## H2O (ice Ih, apparent, disordered H, corrected for thermal motion, bond oblique to c, for O-H, 223 K)
Measured results
bond length: 1.004 Å

## C (monolayer, graphene, for C-C)
Measured results
bond length: 1.4 Å

## MgSb2O4 (P42/mbc, shorter of two distances, for Mg-O)
Measured results
bond length: 2.06 Å

## Pr2Zr3(MoO4)9 (R-3c, average, first Mo-O polyhedron, for Mo-O)
Measured results
bond length: 1.757 Å